chromic iodide
Band gap: 1.2 eV

cesium molybdenyl iodate (CsMoO3(IO3))
Band gap: 3.1 eV